Measured properties

- ZnFe2O4 (film, spinel, sputtered, annealed 300 C in air, nanocrystalline, cation-disordered, field in plane): saturation magnetisation (experimental) 0.28 T
- Fe72Co8B15Si5 (amorphous): saturation magnetisation (experimental) 1.6 T
- Er (extrapolated to 0 K, 0 K): saturation magnetisation (experimental) 3 T
- Fe56Co7Ni7Zr8Nb2B20 (amorphous, bulk metallic glass, annealed 300 s at 800 K): saturation magnetisation (experimental) 0.75 T